Measured properties

formula, source, thermal conductivity [W/(m K)]
"UN (Fm-3m, rock-salt)", experimental, 18
Cd (200 K), experimental, 99.041